Reported measurements

SrO2 was studied experimentally, and its unit cell equals a = 5.03 Å, c = 6.563 Å. ThC2 (α) was studied experimentally, and its unit cell equals b = 4.24 Å. FeSe (bulk in-plane lattice constant) was studied experimentally, and its unit cell equals a = 3.76 Å. (Lu0.3Gd0.7)2SiO5 (powder, monoclinic C2/c, nominal composition) was studied experimentally, and its unit cell equals a = 14.461 Å, b = 6.75 Å, c = 10.495 Å. FeSe (P63/mmc, NiAs type, given for 50-53 at% Se) was studied experimentally, and its unit cell equals a = 3.6 Å, c = 5.9 Å. As measured, CrRh2Se4 (monoclinic, 298 K) is found to have a unit cell of a = 6.278 Å, b = 3.612 Å. As measured, Ba2.67La0.33Sn0.67Bi2.33Se8 (orthorhombic) is found to have a unit cell of a = 13.062 Å, b = 4.46 Å, c = 29.892 Å. YBaCuFeO5 (P4mm, layered perovskite, 450 K) was studied experimentally, and its unit cell equals a = 3.881 Å, c = 7.684 Å. MnAl2O4 (Fd-3m, partly inverse spinel, inversion parameter 0.15) was studied experimentally, and its unit cell equals a = 8.242 Å. As measured, SrTiO3 (film, out-of-plane, 62 A strained epitaxial film on Si(001), un-annealed, along c, 298 K) is found to have a unit cell of c = 3.902 Å. Li2SO4(H2O) (298 K) was studied experimentally, and its unit cell equals a = 5.455 Å, b = 4.869 Å, c = 8.176 Å. As measured, HgS (F-43m, zincblende, 300 K) is found to have a unit cell of a = 5.85 Å. Cd3Ga2Ge3O12 (Ia-3d, garnet) was studied experimentally, and its unit cell equals a = 12.19 Å. Ni2NbAl (Fm-3m, Cu2MnAl type) was studied experimentally, and its unit cell equals a = 5.974 Å. Mo2C (hexagonal close-packed Mo lattice) was studied experimentally, and its unit cell equals a = 3.023 Å, c = 4.746 Å. As measured, NbO (NaCl-related) is found to have a unit cell of a = 4.21 Å. Mn2SiO4 (olivine, 297 K) was studied experimentally, and its unit cell equals a = 4.904 Å, b = 10.601 Å, c = 6.259 Å. As measured, Pb2SO5 (lanarkite) is found to have a unit cell of a = 13.769 Å. As measured, NaI (fcc, 298 K) is found to have a unit cell of a = 6.47 Å. As measured, Co(NH3)6SeO4Br (Fm-3m, K2PtCl6 type (J1_1)) is found to have a unit cell of a = 10.65 Å. As measured, CdPb6TeO10 (orthorhombic) is found to have a unit cell of a = 9.121 Å, b = 11.567 Å, c = 11.311 Å. LiCaAlF6 (P-31c, Cr3+-doped laser crystal) was studied experimentally, and its unit cell equals a = 5.007 Å, c = 9.641 Å. FeSO4(H2O)7 (melanterite) was studied experimentally, and its unit cell equals a = 14.11 Å, b = 6.51 Å, c = 11.02 Å. As measured, SiAl5O2N5 (12H) is found to have a unit cell of a = 3.029 Å, c = 32.91 Å. As measured, Mo2N (fcc metal lattice, 298 K) is found to have a unit cell of a = 4.163 Å. Tl3Rh(NO2)6 (J2_1 or related cubic structure) was studied experimentally, and its unit cell equals a = 10.93 Å. Rb0.33WO3 (P63/mcm, hexagonal tungsten bronze) was studied experimentally, and its unit cell equals a = 7.388 Å, c = 7.559 Å. As measured, V (polycrystal, foil before hydrogenation) is found to have a unit cell of a = 3.027 Å. As measured, MnIn0.8Cr1.2S4 (Fd-3m, spinel) is found to have a unit cell of a = 10.352 Å. As measured, NpC is found to have a unit cell of a = 5 Å. Cu2CoGeS4 (tetragonal) was studied experimentally, and its unit cell equals a = 5.306 Å. InTe (I4/mcm, TlSe type) was studied experimentally, and its unit cell equals a = 8.44 Å, c = 7.13 Å.